Measured properties

Experiments find that Si (Fd-3m, diamond, near-intrinsic, drift, 300 K) has an electron mobility of 1450 cm²/(V s).
Experiments find that CdIn2S4 (1.6e+19 carriers per cm³, grown from stoichiometric melt, Hall, 125 K) has an electron mobility of 320 cm²/(V s).
Experiments find that Bi2Se1.5Te1.5 (1.2e+19 carriers per cm³, n-type, zone-melted bulk, 298 K) has an electron mobility of 230 cm²/(V s).
Experiments find that SiC (4H, 300 K) has an electron mobility of 900 cm²/(V s).
Experiments find that SiC (P63mc, 1e+18 carriers per cm³, 6H, approximate value) has an electron mobility of 200 cm²/(V s).
Experiment gives In0.5Ga0.5Sb (undoped p-type sample, indirect: hole mobility times mobility ratio from Hall coefficient maximum, Hall, 298 K) an electron mobility of 10000 cm²/(V s).
Experiments find that HgIn2Te4 (I-42m, 3.5e+15 carriers per cm³, defect stannite, n-type, no anisotropy, 300 K) has an electron mobility of 200 cm²/(V s).
Experiment gives Ga2O3 (C2/m, 3.9e+16 carriers per cm³, β, undoped, EFG-grown, Hall, 298 K) an electron mobility of 107 cm²/(V s).
Experiment gives Ga0.47In0.53As (film, 2.5e+15 carriers per cm³, undoped n-type epitaxial layer on InP, nearly lattice matched, Hall, 300 K) an electron mobility of 11900 cm²/(V s).
Experiment gives ZnO (film, 5.4e+20 carriers per cm³, heavily B-doped, 4.6%, Hall) an electron mobility of 57.8 cm²/(V s).
Experiment gives CdS (film, epitaxial on GaAs by CSVT, highest value obtained) an electron mobility of 241 cm²/(V s).
Experiments find that CdS (hexagonal, 300 K) has an electron mobility of 210 cm²/(V s).
Experiment gives GaN (film, undoped, 1.3 um epitaxial layer on 6H-SiC, Hall, 77 K) an electron mobility of 1064 cm²/(V s).
Experiments find that SnO2 (film, 7.1e+20 carriers per cm³, Sb-doped (ATO), as-deposited) has an electron mobility of 8.77 cm²/(V s).
Experiments find that Ge (1.1e+19 carriers per cm³, n-type, Sb-doped, Hall, 4.2 K) has an electron mobility of 520 cm²/(V s).
Experiment gives SiC (P63mc, 6H, approximate maximum value, along c, 298 K) an electron mobility of 100 cm²/(V s).
Experiment gives In2O3 (film, 2.3e+20 carriers per cm³, Sn-doped, Sn/In 0.023) an electron mobility of 18.5 cm²/(V s).
Experiments find that ZnO (P63mc, film, wurtzite, doped with In or Al, as-prepared film, Hall) has an electron mobility of 5 cm²/(V s).
Experiments find that Ne (solid, low-field, 24 K) has an electron mobility of 600 cm²/(V s).
Experiments find that K (Hall) has an electron mobility of 72 cm²/(V s).
Experiments find that InAs (film, 1e+19 carriers per cm³, 0.2 um thin layer on InP, Hall) has an electron mobility of 2600 cm²/(V s).
Experiments find that ZnTe (F-43m, zincblende, intrinsic, 300 K) has an electron mobility of 340 cm²/(V s).
Experiments find that C (Fd-3m, film, diamond, n-type, homoepitaxial CVD, 3e18 cm-3 phosphorus, Hall, 298 K) has an electron mobility of 240 cm²/(V s).
Experiment gives Al0.3Ga0.7As (n-type, doped, majority carrier, 298 K) an electron mobility of 1400 cm²/(V s).
Experiment gives Mg2Si (Fm-3m) an electron mobility of 550 cm²/(V s).
Experiment gives PbSe an electron mobility of 1050 cm²/(V s).
Experiments find that In2O3 (film, 8.8e+20 carriers per cm³, Sn-doped, CVD, vacuum annealed at 400 C) has an electron mobility of 43 cm²/(V s).
Experiments find that SiC (P63mc, 6H, n-type, N-doped, annealed at 2300 C, 300 K) has an electron mobility of 330 cm²/(V s).
Experiments find that In2S3 has an electron mobility of 17.6 cm²/(V s).
Experiment gives InP (film, 1e+20 carriers per cm³, Se-doped n-type LPE layer, Hall, 77 K) an electron mobility of 478 cm²/(V s).
Experiments find that In0.988Eu0.012Sb (film, 5e+17 carriers per cm³, n-type, MBE grown at 280 C, Hall, 300 K) has an electron mobility of 1000 cm²/(V s).
Experiments find that SiC (6H, n-type, maximum for carrier densities 2e17 to 2e18 cm-3, Hall) has an electron mobility of 100 cm²/(V s).